Values from experiment

SiC (P63mc, 6H, donor, ground state, k1 site, for N) by measurement -> defect level below the conduction band 138 meV
SiC (P63mc, 4H, donor, h-site, for N, 4 K) by measurement -> defect level below the conduction band 66 meV
SiC (P63mc, 6H, donor, k2 site, for N) by measurement -> defect level below the conduction band 145 meV
Si (double donor, +/2+, for thermal donor H) by measurement -> defect level below the conduction band 121 meV
SiC (P63mc, 4H, donor, N concentration 6e16 cm-3, for N, 298 K) by measurement -> defect level below the conduction band 33 meV
Ge (D- state, binding of second electron to neutral donor, for As, 1 K) by measurement -> defect level below the conduction band 1.6 meV
Si (donor, for Sb) by measurement -> defect level below the conduction band 43 meV
GaP (donor, III site, for Ge) by measurement -> defect level below the conduction band 204 meV
SiC (6H, donor, hexagonal site, for N, 9 K) by measurement -> defect level below the conduction band 77 meV
ZnO (shallow donor, for muonium) by measurement -> defect level below the conduction band 60 meV
SiC (4H, donor, shallowest of the inequivalent carbon sites, rounded value, for N) by measurement -> defect level below the conduction band 50 meV
C (Fd-3m, film, diamond, donor, from donor-acceptor pair spectra taking B acceptor at 370 meV, for P) by measurement -> defect level below the conduction band 650 meV